Laboratory data

Researchers measured Sr(SnCl3)2(H2O)5 (C2/c, shortest of three bonds, for Sn-Cl) and found that its bond length is 2.58 Å.
Researchers measured H2O (P63/mmc, ice Ih, hydrogen-bonded oxygen-oxygen distance, for O-O) and found that its bond length is 2.76 Å.
When Ar (solid, for Ar-Ar) is measured, the bond length is 3.76 Å.
When TaSe3 (P21/m, monoclinic, shortest metal-anion distance, for Ta-Se) is measured, the bond length is 2.637 Å.
Researchers measured Gd2Cl3N (α, average distance, for Gd-Cl) and found that its bond length is 2.88 Å.
Researchers measured SmS (Fm-3m, NaCl type (B1), for Sm-S) and found that its bond length is 2.985 Å.
Researchers measured YB6 (Pm-3m, CaB6 type, for Y-B) and found that its bond length is 3.01 Å.
When Fe (Fm-3m, γ, fcc, for Fe-Fe, 1158 K) is measured, the bond length is 2.58 Å.
Researchers measured AgGaS2 (I-42d, chalcopyrite, for Ga-S) and found that its bond length is 2.28 Å.
When Ga0.49In0.51P (film, Zn-doped, disordered, grown at 700 C, for Ga-P) is measured, the bond length is 2.384 Å.
When MnP4 (P-1, 2L triclinic, average of the six M-P bonds, for Mn-P) is measured, the bond length is 2.273 Å.
When CO2 (Pa-3, dry ice, cubic, for C-O, 150 K) is measured, the bond length is 1.155 Å.